Measured properties

compound	thermal conductivity (measured) [W/(m K)]
Al (film, 60 nm thick polycrystalline film, size-effect reduced, along in-plane, 300 K)	173
Na2SO4(H2O)10 (solid)	0.7